Measurements on Fe2SiO4 (Pnma, olivine, to spinel structure, 1273 K) yield a transition pressure of 60 kbar.
By experiment, one obtains for ZnO (approximate) a transition pressure of 90 kbar.
Measurements on SmS (semiconducting, approximate, to metallic mixed-valence phase, 300 K) yield a transition pressure of 6 kbar.
By experiment, one obtains for RbNiF3 (6H, to 3C perovskite, at high temperature) a transition pressure of 20 kbar.
Measurements on SiO2 (coesite, to stishovite, approximate, 298 K) yield a transition pressure of 80 kbar.
By experiment, one obtains for Ce (isostructural electronic volume collapse) a transition pressure of 7.6 kbar.